Values from experiment

KCN (orthorhombic, 213 K) by measurement -> density 1.62 g/cm³
SrNa2Al4Si4O16 (stronalsite, minor Ba present) by measurement -> density 2.943 g/cm³